Experiments find that Y3Fe5O12 (Ia-3d, garnet, along [100], 78 K) has a saturation magnetostriction of -1 10⁻⁶. Experiments find that Y3Fe5O12 (garnet, along [100], 77 K) has a saturation magnetostriction of -0.7 10⁻⁶. Experiments find that YFe2 (298 K) has a saturation magnetostriction of 1.7 10⁻⁶. Experiments find that MnBi (P63/mmc, NiAs type, approximate, along c) has a saturation magnetostriction of 500 10⁻⁶. Experiment gives MnFe2O4 (polycrystal, 298 K) a saturation magnetostriction of -5 10⁻⁶. Experiment gives Fe80Ga20 (polycrystal, <001>-textured rod, along rod axis, maximum over compressive prestress, grown at 203 mm/h) a saturation magnetostriction of 250 10⁻⁶. Experiment gives Fe0.612Ni0.388 (polycrystal, 40 wt% Ni) a saturation magnetostriction of 15 10⁻⁶. Experiments find that Fe0.311Co0.245Ni0.444 (longitudinal, approximate, nominal composition 30Fe-25Co-45Ni wt%) has a saturation magnetostriction of 12 10⁻⁶.